Values from experiment

Task: give the experimental result for Y3Fe5O12 (specimen cross-section 2.31 mm2, along [321], 1.45 K).
Answer: thermal conductivity 0.0056 W/(cm K)

Q: What thermal conductivity has been measured for CdTe (at the melting point)?
A: 0.013 W/(cm K).

Q: What thermal conductivity has been measured for Ni2B (290 K)?
A: 0.55 W/(cm K).

Q: What thermal conductivity has been measured for In0.5Ga0.5As (polycrystal, lattice part, minimum of the alloy series)?
A: 0.05 W/(cm K).

Task: give the experimental result for Ge (423 K).
Answer: thermal conductivity 0.4 W/(cm K)

Q: What thermal conductivity has been measured for CdTe (lattice part, 300 K)?
A: 0.075 W/(cm K).

Task: give the experimental result for Ca3(VO4)2.
Answer: thermal conductivity 0.014 W/(cm K)

Task: give the experimental result for Cu (at least 99.9% pure, 6 K).
Answer: thermal conductivity 159 W/(cm K)

Task: give the experimental result for Cd (purity at least 99.9%, 8 K).
Answer: thermal conductivity 18 W/(cm K)

Q: What thermal conductivity has been measured for BeAl2O4 (Pnma, chrysoberyl, Cr-doped)?
A: 0.23 W/(cm K).

Q: What thermal conductivity has been measured for C (amorphous, 373.2 K)?
A: 0.0182 W/(cm K).

Q: What thermal conductivity has been measured for AlN (P63mc, wurtzite, highest measured value, 300 K)?
A: 2.85 W/(cm K).

Q: What thermal conductivity has been measured for GaN (film, 6.9e+16 carriers per cm³, n-type, HVPE film on sapphire (0001), 300 K)?
A: 1.95 W/(cm K).

Task: give the experimental result for MgAl2O4 (γ, 298 K).
Answer: thermal conductivity 0.24 W/(cm K)

Q: What thermal conductivity has been measured for W (Im-3m, bcc, 295 K)?
A: 1.6 W/(cm K).

Q: What thermal conductivity has been measured for Nb (100 K)?
A: 0.552 W/(cm K).

Q: What thermal conductivity has been measured for InSb?
A: 0.2 W/(cm K).

Q: What thermal conductivity has been measured for Al (at least 99.9% pure, 10 K)?
A: 66.1 W/(cm K).

Task: give the experimental result for Gd3Sc2Ga3O12 (Nd-doped laser crystal).
Answer: thermal conductivity 0.06 W/(cm K)

Q: What thermal conductivity has been measured for Al6Si2O13 (polycrystal, mullite, electrocast, aligned needles, along c, 563.2 K)?
A: 0.0395 W/(cm K).

Task: give the experimental result for AlSb (zincblende, 300 K).
Answer: thermal conductivity 0.56 W/(cm K)

Task: give the experimental result for C (graphite, pyrolytic graphite, in the basal plane, 1200 K).
Answer: thermal conductivity 4.48 W/(cm K)

Q: What thermal conductivity has been measured for Ge (high purity, after heating to melting point, 200 K)?
A: 0.95 W/(cm K).

Q: What thermal conductivity has been measured for Cu (700 K)?
A: 3.77 W/(cm K).

Q: What thermal conductivity has been measured for Y3Al5O12 (Nd-doped, 4.2e19 Nd per cm3, 187 K)?
A: 0.181 W/(cm K).

Q: What thermal conductivity has been measured for Si (n-type, 298 K)?
A: 1.56 W/(cm K).

Task: give the experimental result for Ag (solid at its freezing point, 1235 K).
Answer: thermal conductivity 3.55 W/(cm K)

Q: What thermal conductivity has been measured for CrSi2 (p-type thermoelectric material, 773 K)?
A: 0.03 W/(cm K).

Q: What thermal conductivity has been measured for ThO2 (ceramic, hot pressed, bulk density 9.58 g/cm3, gold-coated ends, 355.9 K)?
A: 0.106 W/(cm K).

Q: What thermal conductivity has been measured for MnTe2 (ceramic, sintered, 90% dense, 298 K)?
A: 0.016 W/(cm K).

Task: give the experimental result for W (99.99+% pure, recommended value, 100 K).
Answer: thermal conductivity 2.35 W/(cm K)

Task: give the experimental result for Pb (high-purity specimen, 300 K).
Answer: thermal conductivity 0.353 W/(cm K)